Researchers measured Gd3Fe5O12 (Ia-3d, powder, garnet, octahedral 16(a) site, for Fe, 298 K) and found that its hyperfine field is 49.4 T.

Researchers measured CuFe2O4 (powder, tetragonal spinel, octahedral B site, for Fe, 298 K) and found that its hyperfine field is 50.68 T.

Researchers measured Fe (dilute impurity in iron host, for Rn) and found that its hyperfine field is 170 T.

Researchers measured FeOOH (akaganeite, second of three sextets, for Fe, 4.2 K) and found that its hyperfine field is 47.8 T.

When Fe2.875Cr0.125Al0.5Si0.5 (Fe with 3 Fe nearest neighbours, for Fe, 298 K) is measured, the hyperfine field is 14.95 T.

Researchers measured BaCr3Fe9O19 (P63/mmc, magnetoplumbite, 2b site, for Fe, 298 K) and found that its hyperfine field is 39.2 T.

Researchers measured Li0.61Ti0.29Fe2.07O4 (powder, spinel, tetrahedral A site, for Fe, 298 K) and found that its hyperfine field is 48.09 T.

When Fe3Si (DO3, low-field Fe site, for Fe, 298 K) is measured, the hyperfine field is 19.5 T.

Researchers measured Fe2O3 (R-3c, hematite, bulk, antiferromagnetic state, for Fe, 4.2 K) and found that its hyperfine field is 54.2 T.

When GdCo12B6 (18h site, for Co, 4.2 K) is measured, the hyperfine field is 7.97 T.

Researchers measured Fe (dilute impurity in iron host, for Lu) and found that its hyperfine field is 61 T.

Researchers measured BaFe10Mn2O19 (hexaferrite, 4f1 site, for Fe, 80 K) and found that its hyperfine field is 52.4 T.

When HgCr2Se4 (dilute 111In(111Cd) probe at B-site (Cr site), sign-sensitive 135 degree geometry, for Cd, 77 K) is measured, the hyperfine field is 23.2 T.

Researchers measured Fe4N (γ', site 0 (no N near neighbours), for Fe) and found that its hyperfine field is 37 T.

Researchers measured Li0.5Fe2.5O4 (spinel, tetrahedral A site, for Fe) and found that its hyperfine field is 51.8 T.

When Y3Fe5O12 (Ia-3d, powder, garnet, tetrahedral (d) site, for Fe, 298 K) is measured, the hyperfine field is 40 T.

Researchers measured Fe (Sn-119 impurity in Fe host, for Sn, 100 K) and found that its hyperfine field is 8.8 T.

When LaCo12B6 (for La, 4.2 K) is measured, the hyperfine field is 9.64 T.

When GdFe2 (Fd-3m, cubic Laves, for Fe, 300 K) is measured, the hyperfine field is 21.7 T.

Researchers measured PrCo3FeB (6i1 site, for Fe, 298 K) and found that its hyperfine field is 14.61 T.

Researchers measured Fe7S8 (monoclinic pyrrhotite, sextet 2 of 4, for Fe, 80 K) and found that its hyperfine field is 26.7 T.

When Fe2O3 (γ (maghemite), Fe site with isomer shift 0.27 mm/s, for Fe, 300 K) is measured, the hyperfine field is 49 T.

Researchers measured Fe3S4 (greigite, both sextets, for Fe, 298 K) and found that its hyperfine field is 31.3 T.

Researchers measured Fe65Si35 (powder, bcc, mean of distribution, mechanically alloyed 75 h, nanocrystalline, for Fe, 298 K) and found that its hyperfine field is 14.8 T.

When YFe2 (Fd-3m, cubic Laves, Fe site with theta = 70.5 deg, for Fe, 0 K) is measured, the hyperfine field is 21.3 T.

Researchers measured FeN0.27 (film, ε, Fe site with 2 N neighbours; average composition, for Fe, 298 K) and found that its hyperfine field is 20.1 T.

Researchers measured Fe2MnAl (Fm-3m, L21, Fe X-sublattice, high-field sextet; sample also contains fct phase, for Fe, 80 K) and found that its hyperfine field is 28.38 T.

When Fe3Si (DO3, ordered phase, lower-field sextet, for Fe) is measured, the hyperfine field is 20 T.

When Fe (at dilute iodine impurity nuclei implanted in iron, for I, 4.2 K) is measured, the hyperfine field is 117.2 T.

When Pr2Fe14B (16k1 site, for Fe, 298 K) is measured, the hyperfine field is 28.3 T.

When Tb3Fe5O12 (garnet, octahedral a site, for Fe, 500 K) is measured, the hyperfine field is 35.6 T.

When Fe2O3 (maghemite (γ), A (tetrahedral) site, for Fe, 298 K) is measured, the hyperfine field is 48.8 T.